Reported measurements

Ho2O2Se (P-3m1) by measurement -> Néel temperature 4 K
Cu2FeSnS4 (I-42m, stannite, synthetic) by measurement -> Néel temperature 8 K
NiO by measurement -> Néel temperature 524.5 K
NaMn2O4 (Pnma, polycrystal, CaFe2O4 type, bulk magnetic transition; no muon oscillation below it) by measurement -> Néel temperature 39 K
MnBr2(H2O)4 (powder, zero field) by measurement -> Néel temperature 2.13 K
U(Pt0.95Pd0.05)3 by measurement -> Néel temperature 5.8 K
NiO by measurement -> Néel temperature 530 K
Cr (film, 50 nm epitaxial film on MgO, sample 3, high resistivity) by measurement -> Néel temperature 285 K
NpPt3 (P63/mmc, TiNi3 type, approximate) by measurement -> Néel temperature 29 K
BiFeO3 by measurement -> Néel temperature 633 K
CrCl2 by measurement -> Néel temperature 16 K
UCuSn by measurement -> Néel temperature 60 K